Measured properties

Li (sublimation energy of the metal) | measured | cohesive energy 38.3 kcal/mol
Cr (standard enthalpy of sublimation at 298 K, 298.15 K) | measured | cohesive energy 94.9 kcal/mol
As (heat of atomization at 300 K or melting point, whichever lower) | measured | cohesive energy 69 kcal/mol
Sr (enthalpy of atomization at 298 K, 298 K) | measured | cohesive energy 39.1 kcal/mol
Ne (fcc, heat of sublimation) | measured | cohesive energy 0.52 kcal/mol
NbN | measured | cohesive energy 347 kcal/mol
Na (standard enthalpy of formation of gaseous atoms) | measured | cohesive energy 25.8 kcal/mol
Au (standard enthalpy of atomization at 298 K, 298 K) | measured | cohesive energy 82.99 kcal/mol